{"formula": "Nb6Sn5 (rhomb.)", "source": "experimental", "superconducting temperature [K]": 2.07}
{"formula": "V3Ge", "source": "experimental", "superconducting temperature [K]": 7}
{"formula": "Hg (γ)", "source": "experimental", "superconducting temperature [K]": 3.74}
{"formula": "MgB2 (undoped reference sample)", "source": "experimental", "superconducting temperature [K]": 36.4}
{"formula": "Cu1.2Mo6S8 (Chevrel phase)", "source": "experimental", "superconducting temperature [K]": 5.6}
{"formula": "Rb2KC60 (fcc fulleride)", "source": "experimental", "superconducting temperature [K]": 24}
{"formula": "LaBa2Cu3O7 (oxygen-deficient)", "source": "experimental", "superconducting temperature [K]": 90}
{"formula": "HoNi2B2C", "source": "experimental", "superconducting temperature [K]": 8}
{"formula": "Hg0.9W0.1Ba2CuO4.2 (1201, midpoint, as synthesised)", "source": "experimental", "superconducting temperature [K]": 83}
{"formula": "Ta0.155Nb0.155Ti0.23U0.23Hf0.23 (bcc)", "source": "experimental", "superconducting temperature [K]": 3.2}
{"formula": "Y3Os4Ge13 (Pr3Rh4Sn13 type, cP40)", "source": "experimental", "superconducting temperature [K]": 3.9}
{"formula": "LaOs4P12 (filled skutterudite)", "source": "experimental", "superconducting temperature [K]": 1.8}